Experimental results

compound & method & Curie temperature [K] \\
\hline
K2CuF4 & experiment & 6.25 \\
Fe2MoO4 (inverse spinel) & experiment & 348 \\
Co2MnGe (L21, approximate, some DO3 disorder) & experiment & 900 \\
Dy (ferromagnetic to antiferromagnetic transition) & experiment & 85 \\
Fe0.879Si0.121 (polycrystal, 6.5 wt% Si) & experiment & 966 \\
Mn5Ge3 & experiment & 311 \\
Fe72Pt28 (Fm-3m, disordered fcc (A1), disordered alloy) & experiment & 368 \\
Fe2B (I4/mcm, Al2Cu type) & experiment & 1013 \\
GdNi2H4 & experiment & 8 \\
LuCo4B (P6/mmm, CeCo4B type) & experiment & 396 \\
MnCoP & experiment & 583 \\
Eu1.45Y0.45Ca1.1Fe3.9Si0.6Ge0.5O12 (Ia-3d, film, garnet) & experiment & 466 \\
La0.65Eu0.05Ba0.3MnO3 (R-3c, polycrystal, rhombohedral) & experiment & 297 \\
EuO (slightly nonstoichiometric, oxygen vacancies) & experiment & 70 \\
FeRhCo0.0833 & experiment & 480 \\
Mg1.65Fe0.7Ti0.65O4 (spinel, slowly cooled) & experiment & 170 \\
BaMn0.5Re0.5O3 & experiment & 136 \\
BiMnO3 (monoclinic perovskite) & experiment & 105 \\
PuP & experiment & 126 \\
Gd0.6Tb0.4 & experiment & 271 \\
Sr2NiReO6 & experiment & 17 \\
Fe2O3 (γ) & experiment & 928 \\
Ni (crystalline, from critical-exponent analysis) & experiment & 629 \\
GdFe4As12 (Im-3, polycrystal, filled skutterudite, ferromagnetic-like transition) & experiment & 56 \\